Measured properties

| compound | vacancy migration energy [eV], experimental |
|---|---|
| Pt (average of reported values, low quenched-in vacancy concentration, for Pt) | 1.33 |
| CeO2 (fluorite, irradiated material, for Ce) | 2.3 |